## Si (Fd-3m, diamond, heat of atomization)
Measured results
cohesive energy: 452 kJ/mol

## Ni (enthalpy of atomization at 298 K, 298 K)
Measured results
cohesive energy: 430 kJ/mol

## Ge (enthalpy of atomization at 298 K, 298 K)
Measured results
cohesive energy: 372 kJ/mol

## Ti (standard enthalpy of atomisation)
Measured results
cohesive energy: 469 kJ/mol

## Al (standard enthalpy of sublimation to atoms)
Measured results
cohesive energy: 326 kJ/mol

## Ca (enthalpy of atomisation at 298 K, not 0 K, 298 K)
Measured results
cohesive energy: 177.8 kJ/mol

## Tl (atomisation enthalpy at 298 K, 298 K)
Measured results
cohesive energy: 182.21 kJ/mol

## Zn (enthalpy of atomisation at 298.15 K, 298 K)
Measured results
cohesive energy: 130.54 kJ/mol

## Li (from thermochemical data, at 0 K, 0 K)
Measured results
cohesive energy: 163.2 kJ/mol

## Ag (heat of sublimation at 25 C, 298 K)
Measured results
cohesive energy: 284.2 kJ/mol

## Gd (heat of sublimation)
Measured results
cohesive energy: 398.9 kJ/mol

## Ni (heat of atomisation)
Measured results
cohesive energy: 429 kJ/mol